Measured properties

formula, source, bulk modulus [GPa]
"PbMoO4 (I41/a, scheelite type)", lab-measured, 64